Laboratory data

Measurements on K1.40Sn2.20Bi7.40Se14 (monoclinic) yield a density of 6.732 g/cm³.

Measurements on SiO2 (α-quartz (low quartz)) yield a density of 2.65 g/cm³.

By experiment, one obtains for CaMg(CO3)2 (dolomite, approximate value, natural mineral) a density of 2.85 g/cm³.

Measurements on BeO (293 K) yield a density of 2.9 g/cm³.

By experiment, one obtains for B (amorphous) a density of 2.35 g/cm³.

Measurements on Cu3BiS3 (P212121, wittichenite, synthetic) yield a density of 6.19 g/cm³.

By experiment, one obtains for HfC0.97 (Fm-3m, NaCl type) a density of 12.67 g/cm³.

By experiment, one obtains for MoF3 (hexagonal, 298 K) a density of 4.64 g/cm³.

By experiment, one obtains for Cu2ZnGeS4 (orthorhombic, experimental density) a density of 4.37 g/cm³.

By experiment, one obtains for MgSO4(H2O)4 (P21/c, starkeyite) a density of 2.009 g/cm³.

Measurements on Al2(SO4)(OH)4(H2O)7 (aluminite) yield a density of 1.66 g/cm³.

By experiment, one obtains for FeTiO3 (ilmenite, average for natural mineral samples) a density of 4.67 g/cm³.

Measurements on PuO2 (ceramic, sintered, zero porosity) yield a density of 11.46 g/cm³.

Measurements on FeTiO3 (R3c, wangdaodeite (LiNbO3 type)) yield a density of 4.9 g/cm³.

By experiment, one obtains for Ca3Al2Si3O12 (grossular, X-ray density, synthetic end member) a density of 3.594 g/cm³.

By experiment, one obtains for SnF2 (C2/c, monoclinic) a density of 4.85 g/cm³.

By experiment, one obtains for Pd (polycrystal, hard drawn) a density of 12.1 g/cm³.

By experiment, one obtains for AgAlS2 (I-42d, chalcopyrite, 298 K) a density of 3.93 g/cm³.

By experiment, one obtains for ZnO (P63mc, zincite, at STP) a density of 5.675 g/cm³.

By experiment, one obtains for RbAuCl4 a density of 4.02 g/cm³.

By experiment, one obtains for ZrB2 (theoretical (fully dense)) a density of 6.11 g/cm³.

By experiment, one obtains for GeTe (approximate) a density of 6.2 g/cm³.

By experiment, one obtains for Ba(NO2)2(H2O) (hexagonal, 298 K) a density of 3.18 g/cm³.

Measurements on Mg2SiO4 (Fd-3m, ringwoodite (γ)) yield a density of 3.559 g/cm³.

By experiment, one obtains for Pt0.362Pd0.638 a density of 15.3 g/cm³.

By experiment, one obtains for CdSe (P63mc, wurtzite) a density of 5.67 g/cm³.

Measurements on As2Se5 (amorphous, glass) yield a density of 4.53 g/cm³.

Measurements on CaTiO3 yield a density of 4 g/cm³.

Measurements on As (grey) yield a density of 5.77 g/cm³.

By experiment, one obtains for CuInGeS4 (tetragonal, directly measured) a density of 4.02 g/cm³.

Measurements on Al2O3 (sapphire, Ti-doped) yield a density of 3.98 g/cm³.

By experiment, one obtains for SiO2 (cristobalite) a density of 2.348 g/cm³.